Reported measurements

| composition | static permittivity, lab-measured |
|---|---|
| Si (lightly doped) | 12 |
| BeO (ceramic, at 1 MHz, bulk density 2.8 g/cm3) | 6.5 |
| TiO2 (P42/mnm, rutile, at 10 MHz, in the basal plane, 298 K) | 85.8 |
| LiF (298 K) | 9 |
| Ba4.2(Sm0.8Nd0.2)9.2Ti18O54 (ceramic, at microwave frequency) | 84 |
| Mg3B7O13Cl (boracite, tensor component 11, at 500 kHz, along x1 axis, 298 K) | 14.1 |
| BaSO4 (baryte, along a) | 7.65 |
| Ba4Sm9.333Ti18O54 (ceramic, microwave frequency) | 80.8 |
| Al2O3 (film, ALD film between oxide layers) | 8 |
| Pb0.55Sr0.45Nb2O6 (ceramic) | 1060 |
| SiO2 (quartz, at radio frequencies, along c) | 4.27 |
| BeO (ceramic, 99.5% pure, at 1 MHz) | 7.1 |
| SrO | 13 |
| Mg1.93Ca0.07SiO4 (ceramic, microwave frequency) | 6.87 |
| La3Mg2TaO9 (complex perovskite, at microwave frequency) | 24.7 |
| Pr0.9Gd0.1TiNbO6 (ceramic, microwave frequency) | 51 |